Laboratory data

ErRh4B4 (polycrystal) | measured | magnetic order ferromagnetic
Fe0.7Mn0.3 (γ, fcc, disordered alloy) | measured | magnetic order antiferromagnetic